By experiment, one obtains for HfO2 (film, at 1245.3 nm) a refractive index of 1.909. Measurements on K(Nb0.37Ta0.63)O3 (at 633 nm, 293 K) yield a refractive index of 2.29.